Reported measurements

Measurements on Ni (773 K) yield a linear thermal expansion coefficient of 17 10⁻⁶/K.

By experiment, one obtains for Mg (close-packed hexagonal, 293 to 373 K) a linear thermal expansion coefficient of 26 10⁻⁶/K.